Q: What unit cell has been measured for Sr2CaWO6 (powder, perovskite)?
A: a = 5.77 Å, b = 5.85 Å, c = 8.2 Å.

Task: give the experimental result for Sc4Co4Ge6 (Zr4Co4Ge7 type).
Answer: unit cell a = 13.21 Å, c = 5.23 Å